Values from experiment

Pd (Regnault 1840s value) was studied experimentally, and its heat capacity equals 26 J/(mol K).

As measured, CaWO4 (scheelite, 292 to 323 K) is found to have a heat capacity of 116 J/(mol K).